Experiment gives Hg0.7Cd0.3Te (film, 3.5e+15 carriers per cm³, n-type epitaxial layer, Hall, 40 K) an electron mobility of 2.3 m²/(V s).
Experiment gives GaAs (4.3e+14 carriers per cm³, n-type, total ionized impurities 2.95e15 cm-3, 77 K) an electron mobility of 4.6 m²/(V s).
Experiment gives InAs (298 K) an electron mobility of 3 m²/(V s).
Experiment gives In0.53Ga0.47As (film, approximate, LPE layer lattice-matched to InP, Hall, 300 K) an electron mobility of 1.4 m²/(V s).
Experiment gives InAs0.79Sb0.21 (polycrystal, n-type, 273 K) an electron mobility of 2 m²/(V s).
Experiments find that CdSe (300 K) has an electron mobility of 0.05 m²/(V s).
Experiment gives GaAs (300 K) an electron mobility of 0.72 m²/(V s).
Experiment gives HgSe (5.5e+18 carriers per cm³, Hall, 100 K) an electron mobility of 1.45 m²/(V s).
Experiments find that SiC (6H, in the basal plane) has an electron mobility of 0.05 m²/(V s).
Experiments find that CdTe (highest reported value, Hall, 300 K) has an electron mobility of 0.12 m²/(V s).
Experiment gives HgTe0.4Se0.6 (F-43m, polycrystal, 1.8e+17 carriers per cm³, zincblende, Hall, 77 K) an electron mobility of 2.86 m²/(V s).
Experiments find that Si (77 K) has an electron mobility of 1.9 m²/(V s).
Experiments find that InAs (F-43m, 1e+17 carriers per cm³, zincblende, 77 K) has an electron mobility of 3.5 m²/(V s).
Experiment gives InAs (F-43m, zincblende, 298 K) an electron mobility of 3.33 m²/(V s).
Experiments find that Si (diamond cubic, 298 K) has an electron mobility of 0.14 m²/(V s).
Experiment gives InSb (F-43m, zincblende, 293 K) an electron mobility of 8.2 m²/(V s).
Experiments find that Ge (n-type, resistivity 0.1 ohm m, Hall) has an electron mobility of 0.36 m²/(V s).
Experiments find that AgCl (photoexcited carriers, impurity-limited, sample dependent, Hall, 4.2 K) has an electron mobility of 2.8 m²/(V s).
Experiment gives Cd3As2 (I41cd, degenerate n-type, approximate, carrier density at least 1e18 per cm3, 300 K) an electron mobility of 2 m²/(V s).
Experiment gives PbTe (Fm-3m, NaCl type, approximate value, 300 K) an electron mobility of 0.16 m²/(V s).
Experiments find that ZnSe (highest value, Hall, 300 K) has an electron mobility of 0.054 m²/(V s).
Experiment gives Cd3As2 (highest value reported, Hall, 297 K) an electron mobility of 1.5 m²/(V s).
Experiment gives Hg0.71Cd0.29Te (film, 7e+14 carriers per cm³, n-type, Bi-doped, 200 C Hg-saturated anneal, Hall, 77 K) an electron mobility of 4.4 m²/(V s).
Experiments find that SrTiO3 (4 K) has an electron mobility of 0.3 m²/(V s).
Experiments find that CdS (P63mc, wurtzite, high-purity, low electron density, Hall, 1.8 K) has an electron mobility of 5 m²/(V s).
Experiment gives InAs0.79Sb0.21 (polycrystal, n-type, 773 K) an electron mobility of 0.6 m²/(V s).
Experiments find that ZnS (293 K) has an electron mobility of 0.014 m²/(V s).
Experiment gives GaAs (F-43m, zincblende, 298 K) an electron mobility of 1 m²/(V s).
Experiment gives CdSnAs2 (5.5e+17 carriers per cm³, n-type, highest observed, Hall, 298 K) an electron mobility of 1.2 m²/(V s).
Experiments find that GaAs (LEC undoped, semi-insulating, 300 K) has an electron mobility of 0.45 m²/(V s).
Experiment gives Te (300 K) an electron mobility of 0.12 m²/(V s).
Experiments find that Bi0.95Sb0.05 (5.5e+18 carriers per cm³, 0.05 at% Te doped, single-ellipsoid tensor component mu22, along bisectrix, 80 K) has an electron mobility of 0.1 m²/(V s).